Task: give the experimental result for Na2UF6 (γ, orthorhombic, for U-F).
Answer: bond length 2.4 Å